Measured properties

- Ca3Si(CO3)(SO4)(OH)6(H2O)12 (thaumasite, uniaxial negative, natural mineral): birefringence (measured) 0.036
- KClO3 (at 589 nm): birefringence (measured) 0.115
- Fe2O3 (at 589 nm, haematite): birefringence (measured) 0.28
- Al2Si2O5(OH)4 (at 589 nm, kaolinite): birefringence (measured) 0.006
- Rb2Mg(SeO4)2(H2O)6 (at 589 nm, monoclinic Tutton's salt): birefringence (measured) 0.0124
- SiO2 (at 1.2236e+06 nm, quartz, at 245 GHz): birefringence (measured) 0.0466
- Ca2Mg5Si8O22(OH)2 (at 589 nm, tremolite): birefringence (measured) 0.022
- Ba0.5Sr0.5Nb2O6 (at 632.8 nm, 298 K): birefringence (measured) 0.039
- LiMnPO4 (at 589 nm, lithiophilite): birefringence (measured) 0.01
- CaWO4 (at 589 nm, scheelite): birefringence (measured) 0.017
- BaSO4 (Pnma, at 589 nm, baryte): birefringence (measured) 0.01
- NaAlSi2O6 (at 589 nm, jadeite): birefringence (measured) 0.01
- SrCO3 (at 589 nm, strontianite): birefringence (measured) 0.15
- ZnO (zinc white pigment): birefringence (measured) 0.02
- NH4B4O6F (Pna21, at 1064 nm): birefringence (measured) 0.1171
- GaSe (approximate): birefringence (measured) 0.3
- KAlSi3O8 (at 589 nm, high sanidine): birefringence (measured) 0.006
- ZrSiO4 (I41/amd, at 589 nm, zircon, high (crystalline, non-metamict) type): birefringence (measured) 0.059
- MnWO4 (at 589 nm, hübnerite): birefringence (measured) 0.13
- CaCO3 (R-3c, at 589 nm, calcite): birefringence (measured) 0.172
- Al2O3 (at 589 nm, corundum, ruby, Cr-bearing gem): birefringence (measured) 0.009
- Cs2Mn(SeO4)2(H2O)6 (at 589 nm, monoclinic Tutton's salt): birefringence (measured) 0.0088
- Be2SiO4 (at 589 nm, phenakite): birefringence (measured) 0.016
- BeAl2O4 (at 589 nm, chrysoberyl): birefringence (measured) 0.009